formula & method & bond length [Å] \\
\hline
InAs (amorphous, homopolar bonds, formed by ion implantation, for In-In) & experiment & 2.86 \\
Ti50Ni25Cu25 (martensite, Cu K-edge fit, for Cu-Ti, 303 K) & experiment & 2.631 \\
Sb2Te3 (to outer Te(I) layer, for Sb-Te) & experiment & 2.95 \\
LiAlSi4O10 (petalite, mean over LiO4 tetrahedron, for Li-O) & experiment & 1.95 \\
Ca5(PO4)3F (apatite, Ca(2)-O(3), shortest listed Ca(2)-O bond, for Ca-O) & experiment & 2.344 \\
Fe3W3C (Fe3W3C type, cF112, for W-W) & experiment & 2.9 \\
SiO2 (quartz, average apparent distance, for Si-O, 873 K) & experiment & 1.594 \\
Ag2Te (hessite, average over distorted tetrahedral coordination, for Ag-Te) & experiment & 2.94 \\
Ca0.997Mg0.769Fe0.221Mn0.013(CO3)2 (R-3, ankerite, for Ca-O) & experiment & 2.3781 \\
SbPO4 (shortest Sb(III)-O distance, for Sb-O) & experiment & 1.983 \\
TiO2 (Pbca, brookite, fifth of 6 unequal bonds, for Ti-O) & experiment & 2 \\
ZnO (P63mc, wurtzite, single apical bond, for Zn-O) & experiment & 1.988 \\